Bi6Zn2Nb4O21 (film, orthorhombic, fired at 750 °C) | lab-measured | unit cell a = 7.18 Å, b = 7.59 Å, c = 10.58 Å